Experimental results

## MgSiO3 (Pnma, bridgmanite)
Measured results
pressure derivative of the bulk modulus: 4.1

## W (isothermal, Birch-Murnaghan fit to shock-derived isotherm with bulk modulus fixed at ultrasonic value, 293 K)
Measured results
pressure derivative of the bulk modulus: 3.9

## Au (Vinet fit, 300 K)
Measured results
pressure derivative of the bulk modulus: 6

## UO2 (Fm-3m, fluorite)
Measured results
pressure derivative of the bulk modulus: 7

## MgO (adiabatic modulus, tangent at zero pressure, 296 K)
Measured results
pressure derivative of the bulk modulus: 4.5

## Si
Measured results
pressure derivative of the bulk modulus: 4

## B6O
Measured results
pressure derivative of the bulk modulus: 6

## SiC (F-43m, 3C)
Measured results
pressure derivative of the bulk modulus: 3.8

## NaF (298 K)
Measured results
pressure derivative of the bulk modulus: 5

## Ir (Fm-3m, fcc, MgO pressure medium, to 35 GPa, 300 K)
Measured results
pressure derivative of the bulk modulus: 6

## Al (isothermal modulus, 148 K)
Measured results
pressure derivative of the bulk modulus: 4.8

## Ne (solid, 13.5 K)
Measured results
pressure derivative of the bulk modulus: 7.8

## Fe3S (zero-pressure value from fit to data up to 43 GPa, 300 K)
Measured results
pressure derivative of the bulk modulus: 2.6

## NaBr (Fm-3m, NaCl structure, Murnaghan fit to 45 kbar)
Measured results
pressure derivative of the bulk modulus: 4.2

## V
Measured results
pressure derivative of the bulk modulus: 4.3

## AlH3 (298 K)
Measured results
pressure derivative of the bulk modulus: 3.3